Values from experiment

[experimental] Ba3Co2Fe24O41 (hexaferrite): Curie temperature = 410 °C
[experimental] Li0.5Fe2.5O4 (ceramic, spinel): Curie temperature = 620 °C
[experimental] Mg1.0667Fe1.9V0.0333O4 (Fd-3m, ceramic, spinel, quenched from 900 C): Curie temperature = 280 °C
[experimental] Co: Curie temperature = 1131 °C
[experimental] Fe0.5Ni0.5 (nominal 50% Ni): Curie temperature = 490 °C
[experimental] Li0.39Zn0.2Ni0.02Fe2.39O4 (ceramic, spinel): Curie temperature = 560 °C
[experimental] Fe0.61Co0.39 (40 wt% Co): Curie temperature = 980 °C
[experimental] Y2.66Gd0.34Fe4.19Al0.67Mn0.09O12 (Ia-3d, ceramic, garnet, fluid energy milled, sintered 3 h): Curie temperature = 185 °C
[experimental] Cu0.112Ni0.888 (polycrystal, fcc, annealed and slowly cooled): Curie temperature = 237 °C
[experimental] Pr0.3Tb0.7Fe1.6Mn0.3 (Fd-3m, MgCu2 type cubic Laves, melt-spun ribbon annealed at 500 C): Curie temperature = 328 °C
[experimental] Fe80P13C7 (amorphous, approximate, melt-quenched ribbon): Curie temperature = 340 °C
[experimental] CoCr2O4: Curie temperature = -175 °C
[experimental] Ni2MnGa (magnetic shape memory material, martensitic state): Curie temperature = 103 °C
[experimental] Mn0.40Ni0.10Al0.50 (Pm-3m, kappa phase (CsCl type)): Curie temperature = 175 °C
[experimental] Co: Curie temperature = 1075 °C
[experimental] Co (99% purity, annealed): Curie temperature = 1120 °C
[experimental] Fe2.58Ti0.42O4 (Fd-3m, inverse spinel): Curie temperature = 230 °C
[experimental] Li0.39Zn0.2Ni0.02Fe2.39O4 (ceramic, spinel): Curie temperature = 584 °C
[experimental] Mn1.5FeTi0.5O4: Curie temperature = 89 °C
[experimental] Cu2MnAl (Fm-3m, polycrystal, Heusler): Curie temperature = 380 °C
[experimental] SrFe12O19 (hexagonal): Curie temperature = 453 °C
[experimental] Fe3PtN (ordered fcc): Curie temperature = 369 °C
[experimental] Sm2Fe2Co5B3 (polycrystal, nominal composition, crystallized ribbon, approximate): Curie temperature = 430 °C
[experimental] MnFe0.5Cr1.5O4: Curie temperature = -49 °C